Q: What density has been measured for Fe2Al9Si4O22(OH)2 (C2/m, staurolite, 298 K)?
A: 3.825 g/cm³.

Task: give the experimental result for NaSbO2(H2O)3.
Answer: density 2.864 g/cm³

Q: What density has been measured for Nd6Ge2.5S14 (hexagonal, X-ray density)?
A: 4.89 g/cm³.

Q: What density has been measured for YB6 (cubic)?
A: 3.72 g/cm³.

Q: What density has been measured for ThO2 (ceramic, sintered, zero porosity)?
A: 9.96 g/cm³.

Task: give the experimental result for FeS2 (Pa-3, pyrite, 300 K).
Answer: density 5.0116 g/cm³

Task: give the experimental result for H2O (ice, 273 K).
Answer: density 0.92 g/cm³

Task: give the experimental result for ZnO (293 K).
Answer: density 5.6753 g/cm³

Q: What density has been measured for Pb4SeBr6 (orthorhombic)?
A: 6.886 g/cm³.

Task: give the experimental result for Cu (printed as specific gravity).
Answer: density 8.89 g/cm³

Task: give the experimental result for Pd9Si2 (Pnma, orthorhombic).
Answer: density 10.65 g/cm³

Task: give the experimental result for MgSO4(H2O) (C2/c, kieserite, specific gravity).
Answer: density 2.6 g/cm³

Q: What density has been measured for Cs2Sb2Sn3S10 (monoclinic)?
A: 4.03 g/cm³.

Q: What density has been measured for MoSi2 (I4/mmm, C11b, X-ray density)?
A: 6.24 g/cm³.

Q: What density has been measured for PbMoO4 (tetragonal, 293 K)?
A: 6.92 g/cm³.

Q: What density has been measured for Fe0.95O (cubic, 298 K)?
A: 5.73 g/cm³.

Task: give the experimental result for HfH2.
Answer: density 11.4 g/cm³

Q: What density has been measured for Zn2SiO4 (willemite)?
A: 4 g/cm³.

Task: give the experimental result for LiBO2.
Answer: density 2.18 g/cm³

Q: What density has been measured for Al5SiO9.5 (Pbam, mullite, 298 K)?
A: 3.1 g/cm³.

Task: give the experimental result for NiSi2 (300 K).
Answer: density 4.8 g/cm³

Task: give the experimental result for Ag.
Answer: density 10 g/cm³

Task: give the experimental result for NH4Al(SO4)2(H2O)12 (tschernigite).
Answer: density 1.64 g/cm³

Q: What density has been measured for CoSb3 (skutterudite)?
A: 7.64 g/cm³.